Values from experiment

Mg (metal, from conductivity times Hall coefficient, Hall) | measured | electron mobility 22 cm²/(V s)
Si (film, 5e+16 carriers per cm³, n-type silicon-on-sapphire, significant surface and bulk impurity scattering, Hall, 300 K) | measured | electron mobility 400 cm²/(V s)
PbS (Fm-3m, halite, 298 K) | measured | electron mobility 600 cm²/(V s)
Mg2Si (n-type, carriers 1e17-1e18 cm-3, Hall, 298 K) | measured | electron mobility 200 cm²/(V s)
InAs (298 K) | measured | electron mobility 22000 cm²/(V s)
GaAs (semi-insulating, undoped, LEC-grown, 3.9e6 ohm cm, Hall, 300 K) | measured | electron mobility 7464 cm²/(V s)
BaSnO3 | measured | electron mobility 150 cm²/(V s)
GaSb (purest material, drift, 300 K) | measured | electron mobility 5000 cm²/(V s)